As measured, PbO2 (α (columbite)) is found to have a unit cell of a = 4.98 Å, b = 5.95 Å, c = 5.44 Å.
TmRu4B4 (I41/acd, LuRu4B4 type) was studied experimentally, and its unit cell equals a = 7.43 Å, c = 14.96 Å.
As measured, KLuS2 (R-3m, α-NaFeO2 type) is found to have a unit cell of a = 3.95 Å, c = 21.79 Å.
Ca0.5Sr0.5AlSiN3 (orthorhombic) was studied experimentally, and its unit cell equals b = 5.69 Å.